{"formula": "PbS (density-of-states, p-type, 300 K)", "source": "experimental", "hole mass [m_e]": 0.44}
{"formula": "ZnTe (light holes, 45 to 65 K)", "source": "experimental", "hole mass [m_e]": 0.15}
{"formula": "ZnS (hexagonal, heavy hole, in the basal plane)", "source": "experimental", "hole mass [m_e]": 0.49}
{"formula": "HgTe (band curvature, heavy holes, 298 K)", "source": "experimental", "hole mass [m_e]": 0.5}
{"formula": "CuI (γ)", "source": "experimental", "hole mass [m_e]": 2.4}
{"formula": "Ag2S (α, monoclinic, density-of-states)", "source": "experimental", "hole mass [m_e]": 7.8}
{"formula": "CdSe (P63mc, wurtzite, top valence band (Γ9), in the basal plane)", "source": "experimental", "hole mass [m_e]": 0.45}
{"formula": "GaAs (split-off, 298 K)", "source": "experimental", "hole mass [m_e]": 0.16}
{"formula": "ZnS (hexagonal, heavy hole, along c)", "source": "experimental", "hole mass [m_e]": 1.4}
{"formula": "Mg2Pb (Fm-3m, antifluorite, averaged value, semimetal, nonparabolic band, light holes)", "source": "experimental", "hole mass [m_e]": 0.04}
{"formula": "TlSe (I4/mcm, tetragonal, density-of-states)", "source": "experimental", "hole mass [m_e]": 0.6}
{"formula": "GaSb (F-43m, zincblende, heavy holes, 4.2 K)", "source": "experimental", "hole mass [m_e]": 0.28}
{"formula": "SnS (orthorhombic, along c)", "source": "experimental", "hole mass [m_e]": 1}
{"formula": "SiC", "source": "experimental", "hole mass [m_e]": 1}
{"formula": "GaSb (mean over directions, light holes)", "source": "experimental", "hole mass [m_e]": 0.052}
{"formula": "PbTe (fcc, longitudinal)", "source": "experimental", "hole mass [m_e]": 0.38}
{"formula": "GaP (B parallel to [111], heavy holes)", "source": "experimental", "hole mass [m_e]": 0.67}
{"formula": "AlSb (light holes, 300 K)", "source": "experimental", "hole mass [m_e]": 0.11}
{"formula": "Ga0.47In0.53As (zincblende, light holes)", "source": "experimental", "hole mass [m_e]": 0.05}
{"formula": "InSb (light holes, 298 K)", "source": "experimental", "hole mass [m_e]": 0.018}
{"formula": "Si (magnetic field along [110], light holes)", "source": "experimental", "hole mass [m_e]": 0.16}
{"formula": "Ge (p-type, cyclotron mass, light holes, 4 K)", "source": "experimental", "hole mass [m_e]": 0.043}
{"formula": "InSb (F-43m, zincblende, averaged, heavy holes)", "source": "experimental", "hole mass [m_e]": 0.42}
{"formula": "ZnGeP2 (260 to 430 K)", "source": "experimental", "hole mass [m_e]": 0.5}
{"formula": "PbTe (8e+18 carriers per cm³, electric susceptibility mass, p-type, 77 K)", "source": "experimental", "hole mass [m_e]": 0.1}
{"formula": "Ge (field along [111], heavy holes, 1.5 K)", "source": "experimental", "hole mass [m_e]": 0.36}
{"formula": "SnS (along a)", "source": "experimental", "hole mass [m_e]": 0.2}
{"formula": "HgTe (Γ8 band, along [111], 4.2 K)", "source": "experimental", "hole mass [m_e]": 0.45}
{"formula": "Ge (split-off, band curvature, 298 K)", "source": "experimental", "hole mass [m_e]": 0.08}
{"formula": "Sb (semimetal, H-point hole ellipsoid, principal-axis mass, tilted 53 deg, along principal axis 3, 4.2 K)", "source": "experimental", "hole mass [m_e]": 0.05}
{"formula": "PbSe (Fm-3m, NaCl type, density-of-states, single valley)", "source": "experimental", "hole mass [m_e]": 0.043}
{"formula": "GaSb (mean value)", "source": "experimental", "hole mass [m_e]": 0.5}